Experimental results

compound, source, refractive index
"NaLi2PO4 (Pnma, at 589 nm, nalipoite, middle principal value)", experimental, 1.5
"AlN (at 589 nm, hexagonal, in the basal plane)", experimental, 2.1
"Be3Al2(SiO3)6 (at 589 nm, beryl, least principal value)", experimental, 1.6
"Mn4(AsO4)(OH)6 (at 589 nm, jarosewichite, least principal value)", experimental, 1.8
"MgHPO4(H2O)3 (at 589 nm, newberyite)", experimental, 1.5
"Ca2UO2(CO3)3(H2O)11 (Aea2, at 589 nm, liebigite, greatest principal value)", experimental, 1.5
"Mg1.56Fe0.44SiO4 (Pnma, at 589 nm, olivine, middle principal value)", experimental, 1.7
"Zr(SO4)2(H2O)4 (Fddd, at 589 nm, least principal value)", experimental, 1.6
"CaZn5Fe2(AsO4)6(H2O)14 (at 589 nm, least principal value)", experimental, 1.6
"CaZn2Si2O7(H2O) (at 589 nm, junitoite, least principal value)", experimental, 1.7
"TiO2 (P42/mnm, at 589 nm, rutile, average over polarisations, synthetic crystal)", experimental, 2.8
"NaAlSi2O6 (C2/c, at 589 nm, jadeite, least principal value)", experimental, 1.6
"K0.039Na0.745Ca0.216Al1.216Si2.784O8 (at 589 nm, plagioclase, heat-treated, after heat treatment, least principal value)", experimental, 1.5
"CsI (at 420 nm, Na-activated scintillator)", experimental, 1.8
"LiF (film, at 248 nm)", experimental, 1.4
PbWO4 (at 480 nm), experimental, 2.2
"MnSO4(H2O)5 (at 589 nm, triclinic, chalcanthite type, middle principal value)", experimental, 1.5
"Ca(ClO)2 (at 589 nm, along c)", experimental, 1.7
"H2O (at 632.8 nm, ice, 270 K)", experimental, 1.3
"LiKSO4 (at 589 nm, in the basal plane, 298 K)", experimental, 1.5
"ZrSiO4 (I41/amd, zircon, white light)", experimental, 1.9
"Ca2Ni(AsO4)2(H2O)2 (at 589 nm, greatest principal value)", experimental, 1.7
"SiO2 (at 300 nm, α-quartz, along c)", experimental, 1.6
GaSb (at photon energy near the band gap), experimental, 3.8